Reported measurements

compound & method & unit cell \\
\hline
BaAl4Fe8O19 (P63/mmc, magnetoplumbite-type hexaferrite) & experiment & a = 5.881 Å, c = 23.165 Å \\
Hg5Ga2Te8 (B3 with superlattice, 298 K) & experiment & a = 6.235 Å \\
Rb2KPrF7 (cubic, (NH4)3ZrF7 type) & experiment & a = 9.383 Å \\
Ba1.6Ca0.4TiSi2O8 (P4bm, ceramic, fresnoite, 298 K) & experiment & a = 8.5 Å, c = 5.206 Å \\
AlN (P63mc, wurtzite, along a) & experiment & a = 3.112 Å \\
Ba2NaNb5O15 (tetragonal, high-temperature tetragonal phase, rounded value) & experiment & c = 4 Å \\
NdFe10.8Ti1.2 (I4/mmm, ThMn12 type) & experiment & a = 8.594 Å, c = 4.793 Å \\
BaFeF4 (orthorhombic cell) & experiment & a = 14.77 Å, b = 4.25 Å, c = 5.78 Å \\